Q: What bond length has been measured for YBa2Cu3O7.3 (P4/mmm, ceramic, tetragonal, Cu(1)-O(1), shortest to fully occupied O site, for Cu-O, 298 K)?
A: 1.818 Å.

Task: give the experimental result for NH4ClO3 (solid, for Cl-O).
Answer: bond length 1.45 Å